Measured properties

## Zn (100 K)
Measured results
linear thermal expansion coefficient: 23 10⁻⁶/K

## BP (cubic, 300 K)
Measured results
linear thermal expansion coefficient: 3 10⁻⁶/K

## SiC (mean value)
Measured results
linear thermal expansion coefficient: 4.7 10⁻⁶/K

## BeO (in the basal plane, 301 to 1022 K)
Measured results
linear thermal expansion coefficient: 8.5 10⁻⁶/K

## Y2.7Yb0.3Al5O12 (garnet, 10 at% Yb-doped)
Measured results
linear thermal expansion coefficient: 8.2 10⁻⁶/K

## Si3N4 (293 to 1273 K)
Measured results
linear thermal expansion coefficient: 2.5 10⁻⁶/K

## Al2O3 (R-3c, sapphire, 80 K)
Measured results
linear thermal expansion coefficient: 0.84 10⁻⁶/K

## BeAl2O4 (chrysoberyl, alexandrite host, along b)
Measured results
linear thermal expansion coefficient: 6.1 10⁻⁶/K